Reported measurements

[lab-measured] AlCuZr (Fd-3m, MgCu2 type): unit cell = a = 7.322 Å
[lab-measured] Sr10F2(PO4)6 (apatite): unit cell = a = 9.72 Å, c = 7.27 Å
[lab-measured] Mg(NH3)6Cl2 (Fm-3m, K2PtCl6 type (J1_1)): unit cell = a = 10.18 Å
[lab-measured] UHg4 (body-centered cubic): unit cell = a = 3.63 Å
[lab-measured] Zr (Im-3m, β, bcc, high-temperature phase, 867 C transition): unit cell = a = 3.62 Å
[lab-measured] NdSrCrO4 (I4/mmm, K2NiF4 type): unit cell = a = 3.834 Å, c = 12.36 Å
[lab-measured] AuCd3 (P63cm, Cu3P type): unit cell = a = 8.147 Å, c = 8.511 Å
[lab-measured] CeBrH0.97 (R-3m, ZrCl type): unit cell = a = 4.068 Å, c = 29.414 Å
[lab-measured] KF (Fm-3m, rock salt): unit cell = a = 5.351 Å
[lab-measured] W3Si (Pm-3n, A15): unit cell = a = 4.91 Å
[lab-measured] Ni (P63/mmc, α, hcp, 298 K): unit cell = a = 2.495 Å, c = 4.088 Å
[lab-measured] Dy0.05Ta0.15W0.85O3 (orthorhombic perovskite): unit cell = a = 5.297 Å, b = 5.374 Å, c = 3.774 Å
[lab-measured] K2CuF4: unit cell = a = 5.904 Å, c = 12.734 Å
[lab-measured] K2SiF6 (P63mc, demartinite): unit cell = a = 5.646 Å, c = 9.232 Å
[lab-measured] Co3SnC0.7 (Pm-3m, perovskite): unit cell = a = 3.78 Å
[lab-measured] CoAl2O4 (Fd-3m, powder, spinel): unit cell = a = 8.097 Å
[lab-measured] LaF3 (LaF3 type): unit cell = c = 7.336 Å
[lab-measured] BaCe0.75Y0.25O2.875 (monoclinic I2/m, annealed in 4% H2 + N2): unit cell = a = 6.243 Å, b = 8.723 Å, c = 6.239 Å
[lab-measured] Rb2KPdF6 (I4/mmm, tetragonal, F-centred cell, F4/mmm, 298 K): unit cell = a = 8.74 Å, c = 9.23 Å
[lab-measured] Fe3Th (PuNi3 type): unit cell = a = 5.18 Å
[lab-measured] NbSi2 (P6222, CrSi2 type): unit cell = a = 4.791 Å, c = 6.588 Å
[lab-measured] (PbSe)1.14(NbSe2)1 (powder, orthorhombic misfit layer, PbSe sublattice): unit cell = a = 6.013 Å, b = 6.05 Å, c = 24.91 Å
[lab-measured] AgInSe2 (R-3m, α-NaFeO2 type, metastable high-pressure phase at 1 bar, 300 K): unit cell = a = 3.947 Å, c = 19.884 Å
[lab-measured] ThSi (FeB type (B27)): unit cell = a = 7.88 Å, b = 4.15 Å, c = 5.89 Å
[lab-measured] K2NaPdF6 (I4/mmm, tetragonal, F-centred cell): unit cell = a = 8.3 Å, c = 8.72 Å
[lab-measured] GaN (P63mc, wurtzite): unit cell = a = 3.187 Å, c = 5.186 Å
[lab-measured] MnSiN2 (β-NaFeO2 type): unit cell = a = 5.248 Å, b = 6.511 Å, c = 5.07 Å
[lab-measured] SnMn2Te4 (orthorhombic): unit cell = c = 6.607 Å
[lab-measured] Cs2MnCl4(H2O)2 (triclinic cell, along b): unit cell = b = 6.66 Å
[lab-measured] ThTa4O12 (cubic, perovskite-related): unit cell = a = 7.81 Å
[lab-measured] VB2 (hexagonal): unit cell = a = 2.998 Å
[lab-measured] LaNi5: unit cell = a = 5.015 Å, c = 3.97 Å